composition & method & heat capacity [J/(mol K)] \\
\hline
Sn (white tin, 298 K) & experiment & 26.4 \\
MgBr2 (298.15 K) & experiment & 73.16 \\
Ta (mean over 0 to 100 C, 273 to 373 K) & experiment & 25.3 \\
NaAlSi3O8 (P-1, albite, 298 K) & experiment & 205.1 \\
Al2Si4O10(OH)2 (pyrophyllite, 298 K) & experiment & 293.76 \\
FeCO3 (298 K) & experiment & 82.13 \\
Sn (300 K) & experiment & 27.11 \\
FeCO3 (R-3c, siderite, 298 K) & experiment & 82.44 \\
Si3N4 (ceramic, sintered, 296 K) & experiment & 99.4 \\
FeSi2 (293 K) & experiment & 66.15 \\
Ir (Fm-3m, fcc) & experiment & 25.8 \\
Pt & experiment & 26.38 \\
Cu (typical value, moderate temperatures) & experiment & 24 \\
Mg3(AsO4)2 (298.15 K) & experiment & 236.31 \\
Ru (P63/mmc, hcp, 273 K) & experiment & 23.2 \\
Ho2O3 (300 K) & experiment & 106.9 \\
Ag3AsO4 (298.15 K) & experiment & 173.86 \\
MnO (298 K) & experiment & 45 \\
ZrO2 (298 K) & experiment & 55.8 \\
As (293 K) & experiment & 26.1 \\
Mg (0.06% Si, 0.08% Al and Fe, 290 to 373 K) & experiment & 25.17 \\
NiO (295.94 K) & experiment & 44.12 \\
MgAl2O4 (spinel, 298 K) & experiment & 115 \\
AlF3 (298 K) & experiment & 75.1 \\